Experimental results

Dy (hcp) | lab-measured | linear thermal expansion coefficient 10 10⁻⁶/K
ZnO (in the basal plane, 300 K) | lab-measured | linear thermal expansion coefficient 4.8 10⁻⁶/K
PbSiO3 (amorphous) | lab-measured | linear thermal expansion coefficient 9.1 10⁻⁶/K
HfC (873 K) | lab-measured | linear thermal expansion coefficient 6.8 10⁻⁶/K
Ba(PO3)2 (amorphous, melt-quenched metaphosphate glass, nominal composition, 323 to 393 K) | lab-measured | linear thermal expansion coefficient 13.67 10⁻⁶/K
BaPrCoFeO6 (double perovskite, oxygen-deficient (O6-delta), wide-range average, may include chemical expansion, 293 to 1073 K) | lab-measured | linear thermal expansion coefficient 25 10⁻⁶/K
VC (cubic) | lab-measured | linear thermal expansion coefficient 7.2 10⁻⁶/K
SnO2 (295 to 923 K) | lab-measured | linear thermal expansion coefficient 3.76 10⁻⁶/K
AlN (293 to 1273 K) | lab-measured | linear thermal expansion coefficient 5 10⁻⁶/K
NiAl | lab-measured | linear thermal expansion coefficient 15.1 10⁻⁶/K
ZrSiO4 (ceramic, zircon) | lab-measured | linear thermal expansion coefficient 4.8 10⁻⁶/K
Nb (Im-3m, bcc, 873 K) | lab-measured | linear thermal expansion coefficient 7.64 10⁻⁶/K
InN (P63mc, wurtzite, along a, 300 K) | lab-measured | linear thermal expansion coefficient 3.1 10⁻⁶/K
W (Im-3m, bcc, 273 to 373 K) | lab-measured | linear thermal expansion coefficient 4.44 10⁻⁶/K
Pb (273 to 373 K) | lab-measured | linear thermal expansion coefficient 28 10⁻⁶/K
LaB6 (ceramic, cubic) | lab-measured | linear thermal expansion coefficient 6.4 10⁻⁶/K